Reported measurements

## Si (donor, interstitial, approximate, for B)
Experimental results
defect level below the conduction band: 0.15 eV